Experimental results

[measured] TlI: formation enthalpy = -30 kcal/mol
[measured] Mg2Ge (298 K): formation enthalpy = -27.53 kcal/mol